{"formula": "Ce0.87La0.13Ru2Si2", "source": "experimental", "Néel temperature [K]": 3.8}
{"formula": "MnPd (P4/mmm, powder, CuAu-I type)", "source": "experimental", "Néel temperature [K]": 820}
{"formula": "BaYCuFeO5", "source": "experimental", "Néel temperature [K]": 446}
{"formula": "Ho0.98Dy0.02 (onset of helical order)", "source": "experimental", "Néel temperature [K]": 133}
{"formula": "PrBa2Cu3O6.97 (Cu sublattice ordering)", "source": "experimental", "Néel temperature [K]": 281}
{"formula": "YBa2Cu3O6 (approximate)", "source": "experimental", "Néel temperature [K]": 400}
{"formula": "Mn3RhN (perovskite)", "source": "experimental", "Néel temperature [K]": 226}
{"formula": "NaMnF3", "source": "experimental", "Néel temperature [K]": 66.3}
{"formula": "CrN", "source": "experimental", "Néel temperature [K]": 277}
{"formula": "NaVS2 (type II, approximate, first-order with structural distortion)", "source": "experimental", "Néel temperature [K]": 50}
{"formula": "MoF3 (rhombohedral VF3 type)", "source": "experimental", "Néel temperature [K]": 185}
{"formula": "GdSb (Fm-3m, NaCl type)", "source": "experimental", "Néel temperature [K]": 23.4}
{"formula": "PuBe13 (Fm-3c, NaZn13 type)", "source": "experimental", "Néel temperature [K]": 11.5}
{"formula": "UCo2Ge2 (I4/mmm, ThCr2Si2 type, low-temperature modification)", "source": "experimental", "Néel temperature [K]": 174}
{"formula": "EuSe (Fm-3m, NaCl type)", "source": "experimental", "Néel temperature [K]": 4.6}
{"formula": "BaTbO3 (polycrystal, perovskite)", "source": "experimental", "Néel temperature [K]": 37}
{"formula": "Eu", "source": "experimental", "Néel temperature [K]": 88}
{"formula": "Mn0.9Cu0.1", "source": "experimental", "Néel temperature [K]": 410}
{"formula": "EuMnO3 (approximate, Mn spin-density-wave order)", "source": "experimental", "Néel temperature [K]": 52}
{"formula": "UPd2Ga (Pnma, YPd2Si type)", "source": "experimental", "Néel temperature [K]": 6.5}
{"formula": "V2O3 (first-order, coincides with monoclinic-rhombohedral metal-insulator transition)", "source": "experimental", "Néel temperature [K]": 150}
{"formula": "Sr2FeSbO6 (perovskite)", "source": "experimental", "Néel temperature [K]": 36}
{"formula": "Y1.7Nd0.3BaNiO5", "source": "experimental", "Néel temperature [K]": 13}
{"formula": "K2ReCl6 (Fm-3m)", "source": "experimental", "Néel temperature [K]": 12}
{"formula": "PrNiO3 (perovskite, Ni spin ordering)", "source": "experimental", "Néel temperature [K]": 135}
{"formula": "Nd (ordering on hexagonal sites)", "source": "experimental", "Néel temperature [K]": 19.2}
{"formula": "Gd2PdSi3", "source": "experimental", "Néel temperature [K]": 21}
{"formula": "Tb(Ni0.6Co0.4)2B2C", "source": "experimental", "Néel temperature [K]": 11}
{"formula": "Dy (onset of screw structure)", "source": "experimental", "Néel temperature [K]": 179}
{"formula": "CsCoCl3 (P63/mmc, upper of two successive magnetic transitions (TN1))", "source": "experimental", "Néel temperature [K]": 21.5}
{"formula": "LaOFeAs (Fe sublattice, undoped)", "source": "experimental", "Néel temperature [K]": 137}
{"formula": "CsFeF4 (α)", "source": "experimental", "Néel temperature [K]": 160}